Measured properties

By experiment, one obtains for NH4B5O8(H2O)4 a piezoelectric coefficient d24 of 6.7 pC/N.